TiO2 (P42/mnm, rutile, 293 K) by measurement -> longitudinal speed of sound 8.72 km/s
NaAlSi3O8 (albite) by measurement -> longitudinal speed of sound 6.46 km/s
SiO2 (quartz, along theta=130 deg, phi=90 deg) by measurement -> longitudinal speed of sound 7 km/s
Pb5(SiO4)(VO4)2 (hexagonal, Hill average of single-crystal stiffnesses, 298 K) by measurement -> longitudinal speed of sound 3.367 km/s
Ni2SiO4 (Fd-3m, spinel, Hill average of single-crystal constants, 298 K) by measurement -> longitudinal speed of sound 8.486 km/s
Fe3Si (along [111], 293 K) by measurement -> longitudinal speed of sound 7.09 km/s
Na0.47Ca0.53Al1.53Si2.47O8 (plagioclase, along [010]) by measurement -> longitudinal speed of sound 7.8 km/s
C (Fd-3m, diamond, 293 K) by measurement -> longitudinal speed of sound 18 km/s